Laboratory data

NdNiO3 (orthorhombic, bulk) | measured | unit cell a = 5.39 Å, b = 5.38 Å, c = 7.61 Å
Ga2O3 (Fd-3m, γ) | measured | unit cell a = 8.22 Å
Ho0.2Gd0.8Al2 | measured | unit cell a = 7.89 Å
VNi2 (orthorhombic) | measured | unit cell a = 2.559 Å, b = 7.641 Å, c = 3.549 Å
CaCO3 (powder, aragonite, 299 K) | measured | unit cell a = 4.959 Å, b = 7.968 Å, c = 5.741 Å
CO (P213, cubic) | measured | unit cell a = 5.64 Å
PtS (B17 cooperite) | measured | unit cell c = 6.1 Å
Mo2GaC (MAX phase) | measured | unit cell a = 3.01 Å, c = 13.18 Å
TaCl4 (monoclinic) | measured | unit cell a = 12.32 Å, b = 6.82 Å, c = 8.21 Å
Yb(PO3)3 (monoclinic C-form, Ic setting) | measured | unit cell a = 11.219 Å, b = 19.983 Å, c = 9.999 Å
Mg3Sb2 (α, hP5) | measured | unit cell a = 4.58 Å
CuSi2P3 (F-43m, E1, F-43m) | measured | unit cell a = 5.25 Å
LaAlO3 (perovskite) | measured | unit cell a = 3.78 Å
FeS (α') | measured | unit cell a = 5.952 Å, c = 11.72 Å
Sr(NO3)2 (G2_1 type, cubic) | measured | unit cell a = 7.83 Å
InN | measured | unit cell a = 3.536 Å